Measured properties

- Na (standard atomisation enthalpy): cohesive energy (measured) 107 kJ/mol